When Gd3Ru4Ge13 (Pm-3n, Pr3Rh4Sn13 type) is measured, the unit cell is a = 8.99 Å.
Researchers measured Be (α, hP2, 298 K) and found that its unit cell is a = 2.286 Å, c = 3.584 Å.
Researchers measured Ir(NH3)5Cl3 and found that its unit cell is a = 13.393 Å, b = 10.483 Å, c = 6.768 Å.
Researchers measured IrB1.35 (mC19) and found that its unit cell is a = 10.525 Å, b = 2.91 Å, c = 6.099 Å.
When Ni3C (hexagonal) is measured, the unit cell is a = 4.553 Å, c = 12.92 Å.
Researchers measured CsCl (Fm-3m, halite type, high-temperature phase) and found that its unit cell is a = 7.02 Å.
Researchers measured Zn0.5Ge0.5Mn2O4 (spinel) and found that its unit cell is a = 8.37 Å.
Researchers measured Mn3(P3O9)2(H2O)10 and found that its unit cell is a = 9.219 Å, b = 17.733 Å, c = 7.644 Å.
Researchers measured Ba(UO2)(SeO3)2 (P21/c setting) and found that its unit cell is a = 7.307 Å, b = 8.124 Å, c = 13.651 Å.
When Ag2S (high-argentite (I), cubic, 873 K) is measured, the unit cell is a = 6.269 Å.
When FeSe (tetragonal) is measured, the unit cell is a = 3.765 Å, c = 5.518 Å.
Researchers measured Tb3Al2 (P42/mnm, Zr3Al2 type) and found that its unit cell is a = 8.255 Å, c = 7.568 Å.
Researchers measured Sr3Sm(PO4)3 (I-43d, powder, eulytite) and found that its unit cell is a = 10.129 Å.
Researchers measured W (Im-3m, bcc) and found that its unit cell is a = 3.16 Å.
Researchers measured Co3S4 (Fd-3m, linnaeite) and found that its unit cell is a = 9.43 Å.
When UAlNi (P-62m, Fe2P type) is measured, the unit cell is a = 6.703 Å.